composition, source, magnetic order
Fe7Se8 (4c superstructure), measured, ferrimagnetic
CrI2, measured, antiferromagnetic
"UHg2 (P6/mmm, AlB2 type)", measured, antiferromagnetic
"In0.95Mn0.05As0.8Sb0.2 (film, layer on InSb)", measured, ferromagnetic
FeOCl (non-collinear), measured, antiferromagnetic
Ba3Co2Fe24O41 (Z-type hexaferrite), measured, ferrimagnetic
Li2VOGeO4 (collinear structure), measured, antiferromagnetic
"CuCr2Se4 (Fd-3m, spinel, 298 K)", measured, ferromagnetic
LaCo2As2 (along c), measured, ferromagnetic
Mn3O4 (normal spinel), measured, ferrimagnetic
"NdCoAsO (P4/nmm, polycrystal)", measured, antiferromagnetic
"Mn (I-43m, α, non-collinear, below 95 K)", measured, antiferromagnetic
"SmOs4Sb12 (Im-3, filled skutterudite)", measured, ferromagnetic
Mn4N0.5C0.5 (fcc), measured, ferrimagnetic
"CoPt (fcc, disordered solid solution)", measured, ferromagnetic
"KFe3(SO4)2(OH)6 (R-3m, jarosite, planar q=0 120° structure, k=(0,0,3/2), low temperature)", measured, antiferromagnetic